Experimental results

By experiment, one obtains for NaCl (intrinsic, from fit with prefactor proportional to 1/T, 823 to 953 K) an activation energy of ionic conduction of 1.99 eV.

By experiment, one obtains for NaCl (whisker a few microns thick, extrinsic associated range, for Na, 403 to 623 K) an activation energy of ionic conduction of 0.88 eV.

Measurements on Ce0.95Y0.05O1.975 (fluorite, Arrhenius energy for anion transport, for O, 873 to 1373 K) yield an activation energy of ionic conduction of 0.85 eV.

By experiment, one obtains for La10Si6O27 (apatite, for O) an activation energy of ionic conduction of 0.62 eV.

By experiment, one obtains for Na2C2 (powder, pressed powder, 463 to 543 K) an activation energy of ionic conduction of 0.97 eV.

By experiment, one obtains for LiF (intrinsic, high-temperature region, for Li) an activation energy of ionic conduction of 2.2 eV.

By experiment, one obtains for Ag0.35Bi0.65F2.30 (for F) an activation energy of ionic conduction of 0.47 eV.

By experiment, one obtains for Ce0.82Dy0.155Sr0.025O2 (ceramic, total conductivity, oxygen-deficient O2-delta, sintered at 1250 C, for O) an activation energy of ionic conduction of 0.75 eV.

Measurements on Li2B4O7 (below 390 K, assigned to intrinsic regime, for Li, along [001]) yield an activation energy of ionic conduction of 0.54 eV.

Measurements on ZnAl2O4 (conductivity at least partly ionic, 1273 to 1413 K) yield an activation energy of ionic conduction of 1.08 eV.

Measurements on Ba2In2O5 (brownmillerite, for O) yield an activation energy of ionic conduction of 0.65 eV.

By experiment, one obtains for NaAl11O17 (P63/mmc, β-alumina, for Na) an activation energy of ionic conduction of 0.15 eV.

Measurements on LiCl (intrinsic, 673 to 823 K) yield an activation energy of ionic conduction of 1.42 eV.

By experiment, one obtains for Li6.5La2.5Ba0.5ZrTaO12 (Ia-3d, garnet, for Li, 298 to 623 K) an activation energy of ionic conduction of 0.31 eV.

Measurements on Bi2O3 (δ, fast-ion phase, near 800 C, for O) yield an activation energy of ionic conduction of 0.47 eV.

By experiment, one obtains for TlCl (from fit of sigma, not sigma T, 293 to 700 K) an activation energy of ionic conduction of 0.79 eV.

Measurements on TlBiF4 (α, for F) yield an activation energy of ionic conduction of 0.38 eV.

By experiment, one obtains for La0.8Sr0.2Ga0.8Mg0.2O3 (ceramic, oxygen-deficient, O3-delta, for O) an activation energy of ionic conduction of 1.074 eV.

Measurements on (ZrO2)0.92(Y2O3)0.08 (ceramic, total grain plus grain-boundary, sintered 1400 C with 15 min dwell, density 5.70 g/cm3, for O) yield an activation energy of ionic conduction of 0.93 eV.

By experiment, one obtains for AgGaP2S6 (amorphous, bulk glass, for Ag) an activation energy of ionic conduction of 0.47 eV.

Measurements on LiZr2(PO4)3 (β, above the β' to β transition, for Li) yield an activation energy of ionic conduction of 0.28 eV.

Measurements on Li10GeP2S12 (tetragonal, bulk lattice, approximate value, for Li) yield an activation energy of ionic conduction of 0.22 eV.

By experiment, one obtains for TlCl (from sigma = sigma0 exp(-W/kT), 433 to 643 K) an activation energy of ionic conduction of 0.72 eV.

By experiment, one obtains for Cu2HgI4 (polycrystal, α, superionic phase, pressed pellet, for Cu) an activation energy of ionic conduction of 0.11 eV.